- Mg (average of many determinations): work function (measured) 3.64 eV
- W ((211) face): work function (measured) 4.9 eV
- Pt: work function (measured) 5.93 eV
- W (polycrystal, from Richardson plot): work function (measured) 4.54 eV
- ZnO (film, Al-doped (AZO), degenerate n-type, typical value): work function (measured) 4.6 eV
- C (graphite): work function (measured) 4.9 eV
- InAs (2e+17 carriers per cm³, 4 K): work function (measured) 4.5 eV
- ThO2 (approximate value): work function (measured) 2.5 eV
- Cr (Im-3m, A2 (bcc)): work function (measured) 4.37 eV
- Mg (average over surfaces): work function (measured) 3.67 eV
- TiO2 ((100) face, polished and annealed, (1x3) reconstruction): work function (measured) 5.7 eV
- K (bcc): work function (measured) 2.15 eV